composition, source, formation enthalpy [kcal/mol]
PbS (298 K), measured, -23
NiTi (298 K), measured, -16.05
"EuPb3 (Pm-3m, AuCu3 type, 298 K)", measured, -41.94
Ca2SiO4 (298 K), measured, -539